Reported measurements

When W (volume diffusion, dilute Th, for Th, 1993 to 2523 K) is measured, the diffusion prefactor D0 is 1 cm²/s.